- AlN (P63mc, ceramic, wurtzite, sintered at 1800 C with 2.1 wt% calcium aluminate aid): thermal conductivity (experimental) 175 W/(m K)
- Pb (commercial construction material): thermal conductivity (experimental) 35 W/(m K)
- TaB2 (300 K): thermal conductivity (experimental) 16 W/(m K)
- BAs (F-43m, zincblende, CVT-grown, sample with defects): thermal conductivity (experimental) 351 W/(m K)
- C (diamond, approximate value, 310 K): thermal conductivity (experimental) 2000 W/(m K)
- Si3N4 (ceramic, sintered, 293 K): thermal conductivity (experimental) 35 W/(m K)
- Mg (highest-purity specimen, 600 K): thermal conductivity (experimental) 149 W/(m K)
- Bi0.925Sr0.075CuSeO (873 K): thermal conductivity (experimental) 0.65 W/(m K)
- Zr (1073 K): thermal conductivity (experimental) 24 W/(m K)
- Si3N4 (ceramic, sintered, with sintering aids, average of commercial grades): thermal conductivity (experimental) 28 W/(m K)
- Si3N4 (ceramic, hot-pressed, typical value): thermal conductivity (experimental) 25 W/(m K)
- Ag (fcc, room temperature or 0-100 C mean): thermal conductivity (experimental) 414 W/(m K)